Reported measurements

Task: give the experimental result for CdS (in the basal plane).
Answer: static permittivity 9.4

Task: give the experimental result for Gd2O3 (polycrystal, 298 K).
Answer: static permittivity 11.4

Task: give the experimental result for TiO2 (P42/mnm, rutile, at 100 Hz, in the basal plane, 298 K).
Answer: static permittivity 87.3

Q: What static permittivity has been measured for (Pb0.94Sr0.06)(Ti0.47Zr0.53)O3 (ceramic, perovskite, poled, constant stress, perpendicular to poling axis, 298 K)?
A: 1475.